Values from experiment

Yb2(SO4)3 (290 to 700 K) | lab-measured | Curie-Weiss temperature -82 K
Ni2MnIn (Fm-3m, L2_1) | lab-measured | Curie-Weiss temperature 318 K
Na2NiFeF7 (weberite) | lab-measured | Curie-Weiss temperature -50 K
TbP (Fm-3m, NaCl type) | lab-measured | Curie-Weiss temperature 1 K
MnSe (Fm-3m, NaCl type, approximate value) | lab-measured | Curie-Weiss temperature -435 K
Na2Fe2F7 | lab-measured | Curie-Weiss temperature -104 K
Dy2(SO4)3(H2O)8 (powder, Curie-Weiss fit 83.9-290.5 K) | lab-measured | Curie-Weiss temperature -4.9 K
Eu0.922Gd0.078O | lab-measured | Curie-Weiss temperature 136 K
Pr (α, polycrystalline or average) | lab-measured | Curie-Weiss temperature 0 K
Mn27Si47 (fitted over 130-200 K, possible second-phase effects) | lab-measured | Curie-Weiss temperature 5 K
Pr0.75Dy0.25Ni2B2C | lab-measured | Curie-Weiss temperature -26 K
CePt2 (Fd-3m, MgCu2 type) | lab-measured | Curie-Weiss temperature 5 K
ScC82 (powder, endohedral metallofullerene Sc@C82, solvent-free microcrystals, slow cooled, fit 60-110 K) | lab-measured | Curie-Weiss temperature -107 K
ErBa2Cu3O6.3 (non-superconducting, oxygen content approximate, fit above 100 K) | lab-measured | Curie-Weiss temperature -16 K
Co0.5Ga0.5 (slow-cooled) | lab-measured | Curie-Weiss temperature -75 K
GdAuSn (P63/mmc, CaIn2 type) | lab-measured | Curie-Weiss temperature -10 K